compound & method & density [g/cm³] \\
\hline
Fe0.938Si0.062 (Fe-3.2 wt% Si, grain-oriented) & experiment & 7.65 \\
CaSO4(H2O)2 (gypsum, specific gravity, rounded) & experiment & 2.3 \\
CsN(NO2)2 & experiment & 3.05 \\
Se (steel gray, listed as specific gravity, 298 K) & experiment & 4.8 \\
CaSO4(H2O)2 (gypsum, printed as specific gravity) & experiment & 2.3 \\
TcAl4 & experiment & 4.723 \\
CaMn2Be3(SiO4)3 (trimerite) & experiment & 3.5 \\
As2S3 (orpiment, from specific gravity) & experiment & 3.49 \\